When C (amorphous, 600 K) is measured, the thermal conductivity is 2.19 W/(m K).
Researchers measured ZrB2 (ceramic, hot pressed, milled with WC, grain size 6 um, 298 K) and found that its thermal conductivity is 56 W/(m K).
Researchers measured Si3N4 and found that its thermal conductivity is 80 W/(m K).
Researchers measured VAl3 and found that its thermal conductivity is 23.5 W/(m K).
Researchers measured Nb2AlC (1300 K) and found that its thermal conductivity is 27 W/(m K).
Researchers measured Ni (99.95% Ni and Co, 298 K) and found that its thermal conductivity is 91.7 W/(m K).
Researchers measured Fe2VAl0.95Ta0.05 (polycrystal, lattice part, about 100 nm grains) and found that its thermal conductivity is 3.2 W/(m K).
Researchers measured La (polycrystal, 173.2 K) and found that its thermal conductivity is 12 W/(m K).
Researchers measured MgO (ceramic, not fully dense, bulk density 3.21 g/cm3, 366 K) and found that its thermal conductivity is 31.8 W/(m K).
Researchers measured LaAlO3 (ceramic, 1373 K) and found that its thermal conductivity is 1.87 W/(m K).
When Y3Al5O12 (Yb-doped laser crystal) is measured, the thermal conductivity is 13 W/(m K).
Researchers measured Cu (from heat flux at 100 K/cm gradient) and found that its thermal conductivity is 398 W/(m K).